| composition | bond length [Å], experimental |
|---|---|
| KCrF3 (two short bonds of distorted octahedron, for Cr-F) | 2.01 |